Laboratory data

Experiments find that GaAs (acceptor, Ga site, approximate value, for Mn) has a defect level above the valence band of 0.1 eV.